Measured properties

[experimental] Hg0.8Tl0.2Ba2Ca2Cu3O8 (ceramic, Hg-1223, tetragonal, nominal composition, excess oxygen, minor impurity phases): unit cell = a = 3.847 Å, c = 15.765 Å
[experimental] LaMg3 (BiF3 type (D03)): unit cell = a = 7.48 Å
[experimental] Gd2O3 (Ia-3, bixbyite): unit cell = a = 10.817 Å
[experimental] Mo2C (P63/mmc, hexagonal close-packed L'3): unit cell = c = 4.729 Å
[experimental] TmNiGa4 (YNiAl4 type): unit cell = a = 4.039 Å, b = 15.04 Å, c = 6.538 Å
[experimental] KAlSi2O6 (leucite, isometric, high-temperature phase, above about 600 C): unit cell = a = 13.4 Å
[experimental] ZnIn2S4 (polytype II_a): unit cell = c = 24.68 Å
[experimental] AlTi (P4/mmm, CuAu I type (L1_0)): unit cell = a = 3.976 Å, c = 4.049 Å
[experimental] LiTl (Pm-3m, CsCl type): unit cell = a = 3.424 Å
[experimental] KFeS2: unit cell = a = 7.084 Å, b = 11.303 Å, c = 5.394 Å
[experimental] Al3Te3I (Al3Te3I type): unit cell = a = 11.254 Å, b = 4.1 Å, c = 19.826 Å
[experimental] LiCdCrF6 (P-31c, LiCaAlF6 type): unit cell = a = 5.086 Å, c = 9.495 Å
[experimental] Ti5Te4 (I4/m, Ti5Te4 type, tetragonal): unit cell = a = 10.164 Å, c = 3.772 Å
[experimental] YBa2Cu3O7 (orthorhombic): unit cell = a = 3.835 Å, b = 3.884 Å, c = 11.681 Å
[experimental] UBe13 (as cast): unit cell = a = 10.254 Å
[experimental] FeSb2S4 (berthierite, 298 K): unit cell = a = 11.44 Å, b = 14.12 Å, c = 3.76 Å